{"formula": "CdO (300 K)", "source": "lab-measured", "heat capacity [J/(mol K)]": 42.12}
{"formula": "Ir (Fm-3m, fcc, 298 K)", "source": "lab-measured", "heat capacity [J/(mol K)]": 25.2}
{"formula": "Mg", "source": "lab-measured", "heat capacity [J/(mol K)]": 25.33}
{"formula": "Pb (listed as cv, with cp - cv neglected, 298 K)", "source": "lab-measured", "heat capacity [J/(mol K)]": 26}
{"formula": "BaCO3 (witherite)", "source": "lab-measured", "heat capacity [J/(mol K)]": 89}
{"formula": "Mg3Si2O5(OH)4 (chrysotile, 298.15 K)", "source": "lab-measured", "heat capacity [J/(mol K)]": 273.86}
{"formula": "AlAs (298 K)", "source": "lab-measured", "heat capacity [J/(mol K)]": 43.21}
{"formula": "V2O3", "source": "lab-measured", "heat capacity [J/(mol K)]": 101.87}
{"formula": "Y (298 K)", "source": "lab-measured", "heat capacity [J/(mol K)]": 26.4}
{"formula": "CoTiO3 (300 K)", "source": "lab-measured", "heat capacity [J/(mol K)]": 108.1}
{"formula": "C (Fd-3m, diamond, 273 K)", "source": "lab-measured", "heat capacity [J/(mol K)]": 5.04}
{"formula": "MgCl2(H2O)6 (298 K)", "source": "lab-measured", "heat capacity [J/(mol K)]": 314.06}
{"formula": "P (form melting at 317 K, 303.15 K)", "source": "lab-measured", "heat capacity [J/(mol K)]": 23.33}
{"formula": "Se (amorphous, 291 to 311 K)", "source": "lab-measured", "heat capacity [J/(mol K)]": 31.49}
{"formula": "Eu (Im-3m, bcc, 298 K)", "source": "lab-measured", "heat capacity [J/(mol K)]": 27.7}
{"formula": "Cu (at about 50 C, 323 K)", "source": "lab-measured", "heat capacity [J/(mol K)]": 24.7}
{"formula": "Mo (273 K)", "source": "lab-measured", "heat capacity [J/(mol K)]": 23.22}
{"formula": "Mg3Si2O5(OH)4 (serpentine, mean over range, 273 to 373 K)", "source": "lab-measured", "heat capacity [J/(mol K)]": 292}
{"formula": "Na2B4O7 (298 K)", "source": "lab-measured", "heat capacity [J/(mol K)]": 187}
{"formula": "Pt (source labels it c_v, 300 K)", "source": "lab-measured", "heat capacity [J/(mol K)]": 25.9}
{"formula": "Sr2TiO4 (298.16 K)", "source": "lab-measured", "heat capacity [J/(mol K)]": 143.6}
{"formula": "C (amorphous, 293 K)", "source": "lab-measured", "heat capacity [J/(mol K)]": 8.7}
{"formula": "KClO3 (298 K)", "source": "lab-measured", "heat capacity [J/(mol K)]": 100.3}
{"formula": "SiO2 (quartz, 293 K)", "source": "lab-measured", "heat capacity [J/(mol K)]": 45.3}